{"formula": "GdOs2 (P63/mmc, MgZn2 type)", "source": "experimental", "Curie temperature [K]": 66}
{"formula": "Dy (transition from antiferromagnetic phase)", "source": "experimental", "Curie temperature [K]": 85}
{"formula": "ErAl2", "source": "experimental", "Curie temperature [K]": 12.5}
{"formula": "Mn3Ga", "source": "experimental", "Curie temperature [K]": 743}
{"formula": "(NH4)2CuCl4(H2O)2 (tetragonal)", "source": "experimental", "Curie temperature [K]": 0.701}
{"formula": "SmNi2.5Fe1.5B (polycrystal, nominal composition)", "source": "experimental", "Curie temperature [K]": 550}
{"formula": "Tb (hexagonal, transition from antiferromagnetic phase on cooling)", "source": "experimental", "Curie temperature [K]": 216}
{"formula": "Pd0.99Fe0.01", "source": "experimental", "Curie temperature [K]": 39}
{"formula": "Ni0.731Pd0.269 (polycrystal, approximate, annealed, from thermal expansion)", "source": "experimental", "Curie temperature [K]": 601}
{"formula": "GdTiO3 (Pnma)", "source": "experimental", "Curie temperature [K]": 34}
{"formula": "Pr0.67Sr0.33Mn0.99Fe0.01O3 (Pnma, ceramic, orthorhombic perovskite, in 500 Oe field)", "source": "experimental", "Curie temperature [K]": 280}
{"formula": "LaCoPO (P4/nmm, ZrCuSiAs type)", "source": "experimental", "Curie temperature [K]": 43}
{"formula": "Dy (antiferromagnetic above this, up to the Néel temperature)", "source": "experimental", "Curie temperature [K]": 88}
{"formula": "BaFe12O19 (M-type hexagonal ferrite)", "source": "experimental", "Curie temperature [K]": 723}
{"formula": "Co3AlC0.5 (Fm-3m, E2_1')", "source": "experimental", "Curie temperature [K]": 1115}
{"formula": "Tb (helical to ferromagnetic transition, zero field)", "source": "experimental", "Curie temperature [K]": 220}
{"formula": "La0.60Sr0.40Fe0.15Mn0.85O3 (perovskite, at 0.05 T)", "source": "experimental", "Curie temperature [K]": 187}
{"formula": "La0.7Sr0.3Mn0.9Cu0.1O3 (R-3c)", "source": "experimental", "Curie temperature [K]": 300}
{"formula": "Gd5Ge2Si2 (first-order magnetostructural transition)", "source": "experimental", "Curie temperature [K]": 276}
{"formula": "Fe0.76Mn1.19As", "source": "experimental", "Curie temperature [K]": 127}
{"formula": "DyCl3(H2O)6", "source": "experimental", "Curie temperature [K]": 0.289}
{"formula": "MnAs (P63/mmc, NiAs structure)", "source": "experimental", "Curie temperature [K]": 310}
{"formula": "YCo2.5Cu1.5B", "source": "experimental", "Curie temperature [K]": 164}
{"formula": "La0.67Pb0.33Mn0.7Co0.3O3", "source": "experimental", "Curie temperature [K]": 260}
{"formula": "Co2MnGa (L21, approximate)", "source": "experimental", "Curie temperature [K]": 700}
{"formula": "Ni48.4Mn29.4Ga22.2", "source": "experimental", "Curie temperature [K]": 333}
{"formula": "Ni0.2Mg0.8Fe2O4 (Fd-3m, ceramic, spinel, slowly cooled (annealed))", "source": "experimental", "Curie temperature [K]": 688}
{"formula": "Y3Fe5O12 (Ia-3d, garnet, crystalline)", "source": "experimental", "Curie temperature [K]": 560}
{"formula": "Ba3Co2Fe24O41 (Z-type hexaferrite)", "source": "experimental", "Curie temperature [K]": 675}
{"formula": "CrBr3", "source": "experimental", "Curie temperature [K]": 32.53}
{"formula": "HoCo12B6 (R-3m)", "source": "experimental", "Curie temperature [K]": 147}
{"formula": "Gd0.586Dy0.414 (apparent)", "source": "experimental", "Curie temperature [K]": 244.2}